Experimental results

SiO2 (powder, zeolite ZSM-12) by measurement -> unit cell a = 24.86 Å, b = 5.01 Å, c = 24.33 Å
Ca5(PO4)3OH (hexagonal) by measurement -> unit cell c = 6.88 Å
PdTe (hexagonal) by measurement -> unit cell a = 4.13 Å, c = 5.67 Å
La0.55Li0.35TiO3 (orthorhombic perovskite, rapidly cooled sample) by measurement -> unit cell a = 5.44 Å, b = 7.69 Å, c = 5.44 Å
HgS (F-43m, metacinnabar) by measurement -> unit cell a = 5.85 Å
Sr3B2SiO8 by measurement -> unit cell a = 12.36 Å, b = 3.93 Å, c = 5.42 Å
K3PMo12O40(H2O)4 (Pn-3m, Keggin structure type A, cubic) by measurement -> unit cell a = 11.62 Å
LaVO3 (perovskite, pseudocubic cell) by measurement -> unit cell a = 3.91 Å
Cu (fcc) by measurement -> unit cell a = 3.62 Å
Au0.96In0.04 (powder, quenched solid solution, annealed powder, 293 K) by measurement -> unit cell a = 4.09 Å
Al2O3 (R-3c, α, corundum) by measurement -> unit cell a = 4.75 Å, c = 12.99 Å
TiN (fcc, 298 K) by measurement -> unit cell a = 4.24 Å
UNi5 (F-43m, UNi5 type (AuBe5 type), cubic) by measurement -> unit cell a = 6.78 Å
Ca4Al6O12(SO4) (I-43m, ye'elimite cubic) by measurement -> unit cell a = 9.21 Å
Na10Co5Sn5S20(H2O)6 (triclinic, 203 K) by measurement -> unit cell a = 13.44 Å, b = 13.57 Å, c = 14.11 Å
(YS)1.23NbS2 (misfit layer, NbS2 layer subcell, misfit direction) by measurement -> unit cell a = 3.32 Å
CaAl2Si6O16(H2O)4 (yugawaralite) by measurement -> unit cell a = 6.72 Å, b = 13.98 Å, c = 10.05 Å
Ho5B2C6 (P4, La5B2C6 type, nominal composition) by measurement -> unit cell c = 11.56 Å
YBa2Cu3O6.81 (film, c-oriented on MgO, oxygen content inferred from c) by measurement -> unit cell c = 11.71 Å
AgAlTe2 (I-42d, chalcopyrite, 298 K) by measurement -> unit cell a = 6.3 Å, c = 11.84 Å
AuCu (P4/mmm, AuCu I, L1_0, 623 K) by measurement -> unit cell a = 3.95 Å, c = 3.68 Å
CuPb4(SeO3)3(OH)Cl3 (triclinic) by measurement -> unit cell a = 8.29 Å, b = 10.59 Å, c = 13.59 Å
Al6Si2O13 (mullite, synthetic) by measurement -> unit cell a = 7.55 Å, b = 7.69 Å, c = 2.88 Å
La2CuO4 (orthorhombic Bmab, oxygen excess delta, superconducting) by measurement -> unit cell a = 5.34 Å, b = 5.43 Å, c = 13.25 Å